FeSi2 (298 K) | experimental | density 4.94 g/cm³